SiC (P63mc, 4H, donor, nitrogen concentration about 6e16 cm-3, for N) by measurement -> defect level below the conduction band 0.033 eV
Si (acceptor, formed after room-temperature storage, possibly iron-vacancy complex, for Fe) by measurement -> defect level below the conduction band 0.55 eV
Si (acceptor, for Au-Fe pair) by measurement -> defect level below the conduction band 0.35 eV
Si (electron-irradiated, introduced at low temperature, for vacancy) by measurement -> defect level below the conduction band 0.09 eV
Si (for FeB pair) by measurement -> defect level below the conduction band 0.29 eV
Ge (acceptor, substitutional, 2-/3-, for Cu) by measurement -> defect level below the conduction band 0.26 eV
CdS (donor, Cd site, for In) by measurement -> defect level below the conduction band 0.03 eV